Reported measurements

In the laboratory, InAs (300 K) shows a zone-centre LO phonon of 30 meV. According to lab measurements, AlAs (300 K) has a zone-centre LO phonon of 49.6 meV. According to lab measurements, GaSb has a zone-centre LO phonon of 29.2 meV. According to lab measurements, Ga0.62Al0.38As (AlAs-like mode, 300 K) has a zone-centre LO phonon of 46.75 meV. In the laboratory, GaAs (p-type, from replica spacing of 1.441 eV band, 4.2 K) shows a zone-centre LO phonon of 36 meV. According to lab measurements, NaI (300 K) has a zone-centre LO phonon of 21.8 meV. In the laboratory, Ge (n-type and p-type, same value) shows a zone-centre LO phonon of 38 meV. In the laboratory, InP (from LO replica of bound-exciton line) shows a zone-centre LO phonon of 43.9 meV.